- Si3N4 (ceramic, extrapolated to zero porosity, 298 K): shear modulus (measured) 121 GPa